compound, source, hole mobility [cm²/(V s)]
"GaAs (film, 1.3e+18 carriers per cm³, p-type, MLE grown at 600 C, Hg lamp irradiation, Hall)", experimental, 103